Values from experiment

As measured, HgIn2Se4 (incongruent (peritectic)) is found to have a melting point of 830 °C. PuC (incongruent, peritectic to liquid and Pu2C3, substoichiometric in carbon) was studied experimentally, and its melting point equals 1654 °C. Cs2S5 was studied experimentally, and its melting point equals 211 °C. As measured, CaMgSiO4 (Pnma, olivine, incongruent) is found to have a melting point of 1498 °C. As measured, Al(NO3)3(H2O)9 is found to have a melting point of 70 °C. KAlSi3O8 (orthoclase, incongruent, onset of melting) was studied experimentally, and its melting point equals 1150 °C. As measured, Na3RbHg2Ge2S8 (orthorhombic, congruent) is found to have a melting point of 444 °C. As measured, AlCl3 (triple point at 1625 Torr) is found to have a melting point of 192 °C. Li4SnS4 (orthorhombic) was studied experimentally, and its melting point equals 958 °C. Pb2SiO4 (monoclinic) was studied experimentally, and its melting point equals 743 °C. NaH2PO4(H2O)1 was studied experimentally, and its melting point equals 57.4 °C. VCl2 was studied experimentally, and its melting point equals 1347 °C. As measured, H7P(Mo2O7)6(H2O)28 is found to have a melting point of 78 °C. As measured, UO2(NO3)2(H2O)2 (congruent, salt hydrate) is found to have a melting point of 184 °C. As measured, Co2Al9 (incongruent) is found to have a melting point of 970 °C. N2 (solid) was studied experimentally, and its melting point equals -210 °C. Cu4NiSi2S7 (incongruent) was studied experimentally, and its melting point equals 896 °C. As measured, MgZn2 (congruent) is found to have a melting point of 599 °C. P4S10 was studied experimentally, and its melting point equals 290 °C. As measured, CsOH is found to have a melting point of 342.3 °C. As measured, KHS (approximate) is found to have a melting point of 450 °C. As measured, Li (bcc) is found to have a melting point of 180.5 °C. As measured, Na10Fe2Si8O24 is found to have a melting point of 838 °C. ThSe was studied experimentally, and its melting point equals 1740 °C.